composition, source, elastic constant C44 [GPa]
RbIn(SO4)2(H2O)12 (alum), measured, 8.26
CdS (hexagonal), measured, 14.3
SiC (constants of hexagonal form), measured, 168
GaAs (constant electric field), measured, 59.4
"InAs0.91Sb0.09 (F-43m, zincblende, undoped 2.7 um epitaxial layer, 298 K)", measured, 38.7
Zn (hcp), measured, 38.3
"Ti (hexagonal, adiabatic, 298 K)", measured, 47
"NaBr (Fm-3m, NaCl structure, adiabatic, 4.2 K)", measured, 10.7
AgBr (293 K), measured, 7.2
"Lu (P63/mmc, hcp)", measured, 26.8
"BAs (F-43m, zincblende, 298 K)", measured, 149
"Co (hexagonal, adiabatic)", measured, 75.5